Measured properties

According to lab measurements, BF3 has a heat of fusion of 4.24 kJ/mol.
According to lab measurements, KNO3 has a heat of fusion of 10.8 kJ/mol.
According to lab measurements, Na2SiO3 (orthorhombic) has a heat of fusion of 52.3 kJ/mol.
According to lab measurements, Au (fcc) has a heat of fusion of 12.77 kJ/mol.
In the laboratory, Na2O shows a heat of fusion of 46.9 kJ/mol.
According to lab measurements, COS has a heat of fusion of 4.73 kJ/mol.
In the laboratory, CuF2 shows a heat of fusion of 55.23 kJ/mol.
In the laboratory, Li2SO4 (beta) shows a heat of fusion of 8.577 kJ/mol.
According to lab measurements, Pd has a heat of fusion of 17.6 kJ/mol.
In the laboratory, LiClO4 shows a heat of fusion of 29 kJ/mol.
According to lab measurements, Sn (I41/amd, β (body-centered tetragonal)) has a heat of fusion of 7 kJ/mol.
According to lab measurements, MgF2 has a heat of fusion of 56.9 kJ/mol.